Measured properties

As measured, CuInS2 (film, donor, for S vacancy) is found to have a defect level below the conduction band of 43 meV.
As measured, GaP (electron trap, derived from exciton localisation energy, for Li-Li(Ga)-O(P) associate) is found to have a defect level below the conduction band of 215 meV.
As measured, GaAs (donor, on Ga site, for Ge) is found to have a defect level below the conduction band of 6 meV.
As measured, SiC (F-43m, 3C, donor, isolated substitutional, for N) is found to have a defect level below the conduction band of 53.6 meV.